Pb5SeO7 (orthorhombic, calculated from X-ray cell) was studied experimentally, and its density equals 8.23 g/cm³.

As measured, Cr(NO3)3(H2O)9 (monoclinic) is found to have a density of 1.8 g/cm³.

In (specific gravity, water at 0 C = 1) was studied experimentally, and its density equals 7.2 g/cm³.

As measured, Lu3Al5O12 (Ia-3d, garnet, Pr-doped) is found to have a density of 6.67 g/cm³.

As measured, Cu0.706Zn0.294 (brass, 70 Cu 30 Zn by weight) is found to have a density of 8.6 g/cm³.

Fe0.853Si0.147 (α (bcc)) was studied experimentally, and its density equals 7.35 g/cm³.

As measured, SiC (average value, from specific gravity) is found to have a density of 3.17 g/cm³.

SiO2 (quartz, synthetic) was studied experimentally, and its density equals 2.65 g/cm³.